Values from experiment

Ti3SiC2 was studied experimentally, and its Young's modulus equals 326 GPa. Pt (polycrystal, medium wire) was studied experimentally, and its Young's modulus equals 168.3 GPa. As measured, Al2O3 (R-3c, sapphire, c-axis orientation of 75 degrees) is found to have a Young's modulus of 386 GPa. Al (polycrystal, Hill average of single-crystal elastic constants, 373.2 K) was studied experimentally, and its Young's modulus equals 67.2 GPa. SrY2O4 (Pnma, ceramic, CaFe2O4 type, orthorhombic, about 99% dense, 298 K) was studied experimentally, and its Young's modulus equals 162 GPa. As measured, Mg (P63/mmc, polycrystal, hcp, as-cast, 298 K) is found to have a Young's modulus of 45 GPa. W (commercially pure, 298 K) was studied experimentally, and its Young's modulus equals 400 GPa. As measured, Al2O3 (sapphire, approximate) is found to have a Young's modulus of 400 GPa. Al (approximate, rounded value) was studied experimentally, and its Young's modulus equals 70 GPa. SiO2 (amorphous, silica glass, 298 K) was studied experimentally, and its Young's modulus equals 72.4 GPa. As measured, Mo (approximate handbook value, 298 K) is found to have a Young's modulus of 320 GPa. W (bcc) was studied experimentally, and its Young's modulus equals 411 GPa. Al2O3 (film, thermally grown oxide on bond coat) was studied experimentally, and its Young's modulus equals 360 GPa. As measured, Sn (polycrystal, rolled) is found to have a Young's modulus of 55 GPa. As measured, SiC (ceramic, 5% porosity) is found to have a Young's modulus of 467 GPa. Cu (polycrystal, fcc, 99+% Cu, annealed or cold-rolled) was studied experimentally, and its Young's modulus equals 117 GPa. Al2O3 (polycrystal, fully dense bulk) was studied experimentally, and its Young's modulus equals 370 GPa. As measured, Hf (polycrystal, hcp, commercially pure, 0.2-3% Zr, 293 K) is found to have a Young's modulus of 141 GPa. Ce0.8Gd0.2O1.9 (ceramic, slightly oxygen-deficient) was studied experimentally, and its Young's modulus equals 187 GPa. Cu (Fm-3m, fcc) was studied experimentally, and its Young's modulus equals 127.2 GPa. As measured, Al2O3 (ceramic, sintered, density 3.90 g/cm3, about 98% dense) is found to have a Young's modulus of 370 GPa. As measured, Pt (293 K) is found to have a Young's modulus of 167 GPa. As measured, W (bcc, 298 K) is found to have a Young's modulus of 406.5 GPa. As measured, Fe (along [111]) is found to have a Young's modulus of 277 GPa.